Values from experiment

Mo by measurement -> linear thermal expansion coefficient 4.5 10⁻⁶/K